Experimental results

composition	density (measured) [g/cm³]
CaAl2Si2O8 (P21, svyatoslavite, monoclinic)	2.7
Na2S2O7 (298 K)	2.66
KI	3.123
CuI (marshite)	5.63